Values from experiment

Measurements on Fe3O4 (at 577.5 nm) yield a refractive index of 2.3.
Measurements on (NH4)2SiF6 (at 589 nm, bararite, in the basal plane) yield a refractive index of 1.406.
Measurements on PbCO3 (at 589 nm, orthorhombic, middle principal value, 298 K) yield a refractive index of 2.076.
By experiment, one obtains for KF (Fm-3m, at 589 nm, carobbiite) a refractive index of 1.362.
Measurements on CsI (Tl-activated) yield a refractive index of 1.75.
Measurements on Ca2Mn2(OH)4B4O7(OH)2 (at 589 nm, roweite, middle principal value) yield a refractive index of 1.66.
By experiment, one obtains for CuAl4(SO4)(OH)12(H2O)3 (P21, at 589 nm, chalcoalumite, middle principal value) a refractive index of 1.525.
Measurements on Si (at 20000 nm) yield a refractive index of 3.4204.
Measurements on La0.18Y1.82O3 (ceramic, at 546.1 nm, cubic) yield a refractive index of 1.9699.
By experiment, one obtains for Hg(CN)2 (I-42d, at 589 nm, along c) a refractive index of 1.492.
Measurements on BaTiO3 (P4mm, at 546 nm, tetragonal perovskite, along c) yield a refractive index of 2.37.
By experiment, one obtains for Ta2O5 (film, at 632.8 nm, sputtered Ta oxidised in O2 at 500 C) a refractive index of 2.2136.
By experiment, one obtains for Na1.55K0.35Mg1.64Ca0.07Sr0.04Ba0.07Fe0.04Al5.81Si30.22O72(H2O)21.01 (at 589 nm, ferrierite, natural sample, analysed composition, least principal value) a refractive index of 1.479.
Measurements on Ca4Al6(SO4)O12 (I4132, at 589 nm, ye'elimite) yield a refractive index of 1.568.
Measurements on KH2PO4 (at 623.4 nm, tetragonal, in the basal plane, 298 K) yield a refractive index of 1.5079.
Measurements on TiO2 (P42/mnm, at 656 nm, rutile, in the basal plane) yield a refractive index of 2.5624.
Measurements on Ni (film, at 4400 nm, 298 K) yield a refractive index of 4.35.
Measurements on Cu(OH)IO3 (at 589 nm, salesite, least principal value) yield a refractive index of 1.786.
Measurements on NiSO4(H2O)7 (at 486 nm, orthorhombic, middle principal value) yield a refractive index of 1.4949.
Measurements on Al2SiO5 (at 589 nm, kyanite, natural gem, least principal value) yield a refractive index of 1.715.
Measurements on KAl2(AlSi3O10)(OH)2 (at 589 nm, muscovite, single listed value) yield a refractive index of 1.6.
By experiment, one obtains for Al2O3 (at 589 nm, corundum, ruby, along c) a refractive index of 1.762.
By experiment, one obtains for Al2O3 (film, at 636 nm) a refractive index of 1.73.
By experiment, one obtains for BeMg3Al8O16 (at 589 nm, taaffeite, least principal value) a refractive index of 1.719.
Measurements on CaCO3 (at 589 nm, calcite, greatest principal value) yield a refractive index of 1.658.
Measurements on KBr (infrared window material) yield a refractive index of 1.52.
By experiment, one obtains for Sb2S3 (Pnma, at 431 nm, stibnite, larger of two measured principal indices) a refractive index of 4.65.
By experiment, one obtains for ZnS (film, at 2000 nm, coating material, approximate wavelength (near infrared)) a refractive index of 2.2.
By experiment, one obtains for Gd2SiO5 (doped with 0.5% Ce) a refractive index of 1.85.
By experiment, one obtains for Mo (at 578 nm, bulk sample) a refractive index of 3.65.
By experiment, one obtains for RbTiOAsO4 (at 486.13 nm, greatest principal value, 293 K) a refractive index of 1.9643.
By experiment, one obtains for Co3(AsO4)2(H2O)8 (at 589 nm, erythrite, single value listed) a refractive index of 1.66.